Experimental results

[measured] YBa2Cu3O6 (planar Cu(2) site, antiferromagnetic state, for Cu): hyperfine field = 80 kOe
[measured] CoPt (disordered, order parameter S = 0, for Co, 4.2 K): hyperfine field = 186 kOe